{"formula": "VSe (P63/mmc, α)", "source": "measured", "Curie-Weiss temperature [K]": -2570}
{"formula": "TmNi2B2C (powder, 200 to 300 K)", "source": "measured", "Curie-Weiss temperature [K]": -12}
{"formula": "TbMn2O5 (easy axis, Curie-Weiss fit 5-75 K, along a)", "source": "measured", "Curie-Weiss temperature [K]": -2.9}
{"formula": "Ni0.6176Cu0.3261Si0.0563 (fcc, modified Curie-Weiss fit with Pauli term)", "source": "measured", "Curie-Weiss temperature [K]": 50}
{"formula": "UPdSn (P63mc, powder, GaGeLi type, randomly oriented powder, modified Curie-Weiss fit)", "source": "measured", "Curie-Weiss temperature [K]": -5}
{"formula": "CdCr2S4 (Fd-3m, spinel)", "source": "measured", "Curie-Weiss temperature [K]": 135}
{"formula": "SmBa2Cu3O7 (oxygen deficiency delta unspecified; Curie-Weiss fit)", "source": "measured", "Curie-Weiss temperature [K]": 5}
{"formula": "UMn2Ge2 (I4/mmm, ThCr2Si2 type)", "source": "measured", "Curie-Weiss temperature [K]": 400}
{"formula": "Pd2(SO3F)6 (Curie-Weiss fit 107 to 334 K)", "source": "measured", "Curie-Weiss temperature [K]": 10}
{"formula": "NaMnCl3 (R-3, trigonal)", "source": "measured", "Curie-Weiss temperature [K]": 1}
{"formula": "Rh2MnTl (B2 (disordered Heusler))", "source": "measured", "Curie-Weiss temperature [K]": 90}
{"formula": "CeCu2Si2 (Curie-Weiss fit above 50 K)", "source": "measured", "Curie-Weiss temperature [K]": -164}
{"formula": "CePdSn", "source": "measured", "Curie-Weiss temperature [K]": -68}
{"formula": "NiPt (disordered, disordered, unirradiated and irradiated samples)", "source": "measured", "Curie-Weiss temperature [K]": 88}
{"formula": "UPdIn (P-62m, Fe2P type, Curie-Weiss fit above 100 K, along a)", "source": "measured", "Curie-Weiss temperature [K]": -74}
{"formula": "Sr(Cu0.98Zn0.02)2O3 (approximate, Curie-Weiss fit 15-30 K)", "source": "measured", "Curie-Weiss temperature [K]": -2}